Experimental results

FeCr2O4 (Fd-3m, chromite, spinel, 298 K) by measurement -> elastic constant C12 144 GPa
GaAs (cubic, adiabatic, 298 K) by measurement -> elastic constant C12 54 GPa
Pb0.9895Tl0.0105 (296 K) by measurement -> elastic constant C12 42.14 GPa
Pb (Fm-3m, fcc, 300 K) by measurement -> elastic constant C12 41.4 GPa
Cd by measurement -> elastic constant C12 40.4 GPa
LiI (Fm-3m, NaCl structure, adiabatic, 298 K) by measurement -> elastic constant C12 14.21 GPa
SrO by measurement -> elastic constant C12 45 GPa
Si (298 K) by measurement -> elastic constant C12 65.23 GPa
InAs (F-43m, zincblende) by measurement -> elastic constant C12 45.4 GPa
NiAl (Pm-3m, B2, 298 K) by measurement -> elastic constant C12 143 GPa
Al6Si2O13 (mullite) by measurement -> elastic constant C12 112.9 GPa
PbS (Fm-3m, galena, 298 K) by measurement -> elastic constant C12 33 GPa